Ni by measurement -> Seebeck coefficient -20 μV/K
Bi2Te2.79Se0.21 (polycrystal, 4.5e+19 carriers per cm³, n-type, ball milled 15 h, hot pressed or annealed 250 C) by measurement -> Seebeck coefficient -155 μV/K
Hf (300 K) by measurement -> Seebeck coefficient 5.5 μV/K
Mg2Si0.6Sn0.4 (1.8e+20 carriers per cm³, n-type, doped, nominal composition) by measurement -> Seebeck coefficient -108 μV/K
Pb0.98Cd0.02Se (7.6e+19 carriers per cm³, face-centred cubic, n-type, 1% Sb-doped, 298 K) by measurement -> Seebeck coefficient -55 μV/K
Bi2(Te0.88Se0.12)3 (film, 3.3e+19 carriers per cm³, n-type, 298 K) by measurement -> Seebeck coefficient -215 μV/K
Ni (300 K) by measurement -> Seebeck coefficient -19.5 μV/K
IrSb3 (2e+19 carriers per cm³, p-type, approximate, 300 K) by measurement -> Seebeck coefficient 170 μV/K
ZrGe by measurement -> Seebeck coefficient -8.2 μV/K
GeTe (7e+20 carriers per cm³, cubic, p-type, carrier density at 300 K, 720 K) by measurement -> Seebeck coefficient 150 μV/K
Bi (along c, 373 K) by measurement -> Seebeck coefficient -95 μV/K
Ni0.9Rh0.1 by measurement -> Seebeck coefficient 3.14 μV/K
Ti0.6Sc0.4NiSn (half-Heusler, 90 K) by measurement -> Seebeck coefficient 5 μV/K
Pb0.995Sn0.005Te0.847Se0.15I0.003 (Fm-3m, 2.1e+19 carriers per cm³, rock-salt, n-type, iodine-doped, 298 K) by measurement -> Seebeck coefficient -88.5 μV/K
Ni0.76Al0.24 (1000 K) by measurement -> Seebeck coefficient -4.8 μV/K
Mo (1600 K) by measurement -> Seebeck coefficient 12.42 μV/K
La5Ge3 by measurement -> Seebeck coefficient -1.7 μV/K
Ti2S3 by measurement -> Seebeck coefficient -17 μV/K
Ag (1000 K) by measurement -> Seebeck coefficient 7.95 μV/K
Cu2GeSe3 (1.5e+17 carriers per cm³, p-type, 298 K) by measurement -> Seebeck coefficient 143 μV/K
W (2400 K) by measurement -> Seebeck coefficient 8.39 μV/K
Nb0.982Zr0.018 (polycrystal, high-purity wire, annealed at 1000 C, 80 K) by measurement -> Seebeck coefficient 2.5 μV/K
Tl2Ba2Ca0.8Y0.2Cu1.88Co0.12O8 (ceramic, Tl-2212, nominal cations, 300 K) by measurement -> Seebeck coefficient 32 μV/K
Ag (100 K) by measurement -> Seebeck coefficient 0.73 μV/K